[measured] ZnS (P63mc, wurtzite, bulk, approximate): band gap = 3.9 eV
[measured] In2Te3 (β, indirect, optical, 300 K): band gap = 1.02 eV
[measured] SnO2: band gap = 3.8 eV
[measured] GaAs (highly doped p-type): band gap = 1.43 eV
[measured] Be0.1Al0.9B12 (α-AlB12 related, thermal gap from conductivity above about 800 K, nominal composition, electrical conductivity): band gap = 2.1 eV
[measured] Ce2Pb4Se7 (p-type): band gap = 1.01 eV
[measured] Si (diamond): band gap = 1.2 eV
[measured] NiO (photoconductivity gap, also from photoelectron and inverse photoelectron spectroscopy, photoconductivity): band gap = 4.0 eV
[measured] AgAlSnSe4: band gap = 1.85 eV
[measured] TiO2 (I41/amd, anatase, bulk, listed as optical band gap): band gap = 3.2 eV
[measured] InSb (doped): band gap = 0.18 eV
[measured] InP (near 0 K): band gap = 1.42 eV
[measured] In4Te3 (In4Se3 type, orthorhombic, direct): band gap = 0.48 eV
[measured] Si: band gap = 1.17 eV
[measured] InSe (rhombohedral, indirect): band gap = 1.32 eV
[measured] Ag2PbGeS4 (orthorhombic): band gap = 1.68 eV
[measured] TlSbS2 (thermal gap, conductivity vs temperature): band gap = 1.42 eV
[measured] TiO2 (probably anatase): band gap = 3.2 eV
[measured] KTaO3 (n-type electrode): band gap = 3.5 eV
[measured] Cd0.8Zn0.2Te (298 K): band gap = 1.65 eV
[measured] SiC (3C, indirect): band gap = 2.39 eV
[measured] CdS (film, electrodeposited n-type film, first of two films, photocurrent spectroscopy): band gap = 2.48 eV
[measured] KCl (direct): band gap = 8.4 eV
[measured] Li2ZnSnSe4 (monoclinic): band gap = 2.0 eV
[measured] Mg0.55Zn0.45O (P63mc, film, wurtzite): band gap = 4.55 eV
[measured] SiC (P63mc, 6H, photodiode spectral cut-off, 298 K): band gap = 2.95 eV
[measured] GaN: band gap = 3.41 eV
[measured] Ga0.84In0.16P (indirect, absorption, 300 K): band gap = 2.22 eV
[measured] SrMg3SiN4 (I41/a, approximate): band gap = 3.9 eV
[measured] Al2O3 (amorphous, film, grown by ALD, photoconductivity threshold): band gap = 6.1 eV
[measured] CdTe (n-type): band gap = 1.5 eV
[measured] AlSb (0 K): band gap = 1.6 eV